By experiment, one obtains for Zr0.85Ca0.15O1.85 (Fm-3m, fluorite, for Zr, 1823 to 2073 K) a diffusion prefactor D0 of 0.0047 cm²/s.
Measurements on Si (polycrystal, bulk (in-grain) diffusion in polysilicon, furnace anneal, for Sb, 1323 to 1423 K) yield a diffusion prefactor D0 of 14 cm²/s.
By experiment, one obtains for Cu0.533Zn0.467 (polycrystal, β, ordered, lower end of ordered range, curved Arrhenius plot, for Cu, 573 K) a diffusion prefactor D0 of 0.08 cm²/s.
By experiment, one obtains for Fe (bcc, for H) a diffusion prefactor D0 of 0.0012 cm²/s.
By experiment, one obtains for NiO (for Cr, 1465 to 1915 K) a diffusion prefactor D0 of 0.0086 cm²/s.
Measurements on SiO2 (amorphous, for He, 573 to 1273 K) yield a diffusion prefactor D0 of 0.00074 cm²/s.
By experiment, one obtains for GaAs (for S) a diffusion prefactor D0 of 0.018 cm²/s.
By experiment, one obtains for Si (for Si, 1318 to 1663 K) a diffusion prefactor D0 of 1460 cm²/s.
By experiment, one obtains for PbSiO3 (for Pb) a diffusion prefactor D0 of 85 cm²/s.
By experiment, one obtains for Fe0.992Al0.008 (for Fe, 973 to 1173 K) a diffusion prefactor D0 of 0.29 cm²/s.
Measurements on Mg (polycrystal, for Ni, 673 to 873 K) yield a diffusion prefactor D0 of 1.2e-05 cm²/s.
By experiment, one obtains for Cu (dilute tritium, for T) a diffusion prefactor D0 of 0.0061 cm²/s.
By experiment, one obtains for Cu0.747Zn0.253 (for Zn, 1043 to 1193 K) a diffusion prefactor D0 of 0.038 cm²/s.
Measurements on Zr (polycrystal, β, low-temperature term of two-exponential fit, for Mo, 1173 to 1908 K) yield a diffusion prefactor D0 of 1.99e-06 cm²/s.
Measurements on Ge (for As, 873 to 1123 K) yield a diffusion prefactor D0 of 6.3 cm²/s.
By experiment, one obtains for Ca0.16Zr0.84O1.84 (16 mol% CaO stabilized, for Zr) a diffusion prefactor D0 of 2 cm²/s.
By experiment, one obtains for Fe (fcc, for C) a diffusion prefactor D0 of 0.15 cm²/s.
By experiment, one obtains for Cu (infinite dilution, for Zn) a diffusion prefactor D0 of 0.34 cm²/s.
By experiment, one obtains for Na (Im-3m, bcc, low-temperature term of two-exponential fit, for Na) a diffusion prefactor D0 of 0.004 cm²/s.
Measurements on V (polycrystal, for C, 1118 to 1403 K) yield a diffusion prefactor D0 of 0.0049 cm²/s.
Measurements on Mo0.16U0.84 (γ, interdiffusion, for Mo, 1123 to 1323 K) yield a diffusion prefactor D0 of 0.096 cm²/s.
Measurements on Nb0.012Ni0.988 (polycrystal, for Ni, 1303 to 1503 K) yield a diffusion prefactor D0 of 0.12 cm²/s.
Measurements on Al (for In, 715 to 929 K) yield a diffusion prefactor D0 of 1.2 cm²/s.
Measurements on PbTe (for Sb, 773 to 1073 K) yield a diffusion prefactor D0 of 0.049 cm²/s.
By experiment, one obtains for Pt (Fm-3m, fcc, first term of two-exponential fit, for Pt, 773 to 1998 K) a diffusion prefactor D0 of 0.034 cm²/s.
Measurements on Cu0.69Zn0.31 (for Cu, 873 to 1173 K) yield a diffusion prefactor D0 of 0.34 cm²/s.
By experiment, one obtains for In (randomly oriented crystals, for Au, 293 to 413 K) a diffusion prefactor D0 of 0.009 cm²/s.
Measurements on Fe0.5463Ni0.4537 (polycrystal, for Fe, 1298 to 1548 K) yield a diffusion prefactor D0 of 4.7 cm²/s.
By experiment, one obtains for GaAs (for Li) a diffusion prefactor D0 of 0.53 cm²/s.
By experiment, one obtains for Cr0.110Fe0.554Ni0.336 (polycrystal, for Cr, 1298 to 1548 K) a diffusion prefactor D0 of 8.5 cm²/s.
By experiment, one obtains for MgO (for Ba, 2173 to 2723 K) a diffusion prefactor D0 of 0.028 cm²/s.
Measurements on GaAs (slow component, anomalous diffusion, for Ag, 773 to 1433 K) yield a diffusion prefactor D0 of 0.0025 cm²/s.